Experimental results

Task: give the experimental result for Te (gray, hexagonal).
Answer: density 6.25 g/cm³

Q: What density has been measured for FeCr2S4 (Fd-3m, spinel, from unit cell)?
A: 3.832 g/cm³.

Q: What density has been measured for KB3O3(OH)4(H2O) (C2/c, calculated from unit cell, 163 K)?
A: 1.86 g/cm³.

Q: What density has been measured for NaI?
A: 3.67 g/cm³.